## MgBr2 (P-3m1, CdI2 type)
Experimental results
unit cell: c = 6.294 Å

## Ba0.7Sr0.3RuO3 (P63/mmc, 6H perovskite)
Experimental results
unit cell: a = 5.675 Å, c = 13.994 Å

## Rb2CsSiF7 (P4/mbm, K3SiF7 type)
Experimental results
unit cell: a = 8.099 Å, c = 5.899 Å

## Tl1.64Ba2Ca3Cu4O12 (I4/mmm, Tl2234)
Experimental results
unit cell: a = 3.849 Å, c = 42.049 Å